Measured properties

- S (gamma, monoclinic): unit cell (lab-measured) a = 8.44 Å, b = 13.03 Å, c = 9.36 Å
- U (β, 993 K): unit cell (lab-measured) a = 10.76 Å, c = 5.65 Å
- Pd3H4 (tP4): unit cell (lab-measured) a = 2.9 Å, c = 3.33 Å
- Cr2O3 (R-3c, eskolaite, natural mineral, about 5% V for Cr): unit cell (lab-measured) a = 4.97 Å, c = 13.57 Å
- Ca3Cl2CBN (orthorhombic): unit cell (lab-measured) a = 13.87 Å, b = 3.85 Å, c = 11.25 Å
- Fe2SiO4 (Fd-3m, spinel, 464 K): unit cell (lab-measured) a = 8.25 Å
- Ca5WN5 (hexagonal): unit cell (lab-measured) a = 11.4 Å, c = 7.45 Å
- NaTaO3 (orthorhombic perovskite (GdFeO3 type)): unit cell (lab-measured) a = 5.48 Å, b = 5.52 Å, c = 7.8 Å
- MnBO3H (sussexite): unit cell (lab-measured) a = 10.7 Å, b = 12.77 Å, c = 3.25 Å
- Se1.1S6.9 (gamma-sulfur type, monoclinic, approximate composition): unit cell (lab-measured) a = 8.34 Å, b = 13.11 Å, c = 9.3 Å
- Pd0.982Ti0.018 (Fm-3m, fcc): unit cell (lab-measured) a = 3.89 Å
- PuO2(IO3)2(H2O) (orthorhombic Pna2_1): unit cell (lab-measured) a = 7.32 Å, b = 11.64 Å, c = 9.47 Å
- U (Im-3m, γ, bcc, 1223 K): unit cell (lab-measured) a = 3.54 Å
- V2AsC (MAX phase): unit cell (lab-measured) a = 3.11 Å, c = 11.3 Å
- Na3.7Sn0.8Sb0.2S3.9Cl0.1 (tetragonal): unit cell (lab-measured) a = 13.84 Å, c = 27.59 Å
- V3O7: unit cell (lab-measured) a = 21.97 Å, b = 3.67 Å, c = 18.33 Å